formula, source, unit cell
"GdMn2Ge2 (I4/mmm, powder, ThCr2Si2 type)", lab-measured, "a = 4.031 Å, c = 10.9 Å"
"YBa2Cu3O7 (orthorhombic, oxygen content given only as 6+δ, δ > 0.5)", lab-measured, "a = 3.822 Å, b = 3.891 Å, c = 11.677 Å"
"C (Fd-3m, film, diamond, CVD-grown)", lab-measured, a = 3.561 Å
"La0.7Ca0.25MnO3 (orthorhombic perovskite, 298 K)", lab-measured, "a = 5.466 Å, b = 5.481 Å, c = 7.725 Å"
LaCoO3 (trigonal), lab-measured, "a = 5.444 Å, c = 13.096 Å"
"Ti0.05Rh0.95 (Fm-3m, fcc (Rh))", lab-measured, a = 3.807 Å
Ho(OH)2Cl (2s orthorhombic Ln(OH)2Cl type), lab-measured, "a = 6.22 Å, b = 3.63 Å, c = 12.59 Å"
"LaVO3 (cubic perovskite, doubled cell)", lab-measured, a = 7.842 Å